Values from experiment

Task: give the experimental result for SiO2 (α quartz, 298 to 848 K).
Answer: linear thermal expansion coefficient 22 10⁻⁶/K

Task: give the experimental result for LiAlO2 (tetragonal, along a).
Answer: linear thermal expansion coefficient 7.1 10⁻⁶/K

Task: give the experimental result for Ru (hcp, 298 to 773 K).
Answer: linear thermal expansion coefficient 7.8 10⁻⁶/K

Q: What linear thermal expansion coefficient has been measured for ThGeO4 (I41/a, α, scheelite, along a, 293 to 1293 K)?
A: 3.4 10⁻⁶/K.

Q: What linear thermal expansion coefficient has been measured for Ni (typical value, 298 K)?
A: 13 10⁻⁶/K.

Task: give the experimental result for Ni2SiO4 (olivine, along b, 300 K).
Answer: linear thermal expansion coefficient 8.9 10⁻⁶/K

Q: What linear thermal expansion coefficient has been measured for NbC (Fm-3m, rock salt)?
A: 6.8 10⁻⁶/K.

Task: give the experimental result for UO2 (673 to 1073 K).
Answer: linear thermal expansion coefficient 11 10⁻⁶/K

Task: give the experimental result for SiO2 (quartz, peak value just below the low-high quartz transition, in the basal plane, 840 K).
Answer: linear thermal expansion coefficient 40 10⁻⁶/K

Task: give the experimental result for Mn3Cu0.53Ge0.47N (298 K).
Answer: linear thermal expansion coefficient -16 10⁻⁶/K

Q: What linear thermal expansion coefficient has been measured for CaSiO3 (α, mean over a temperature range, 298 to 973 K)?
A: 11 10⁻⁶/K.

Q: What linear thermal expansion coefficient has been measured for C (Fd-3m, diamond, natural diamond, 1000 K)?
A: 4.3 10⁻⁶/K.